Measured properties

## LiCl (for Li)
Experimental results
vacancy migration energy: 9.5 kcal/mol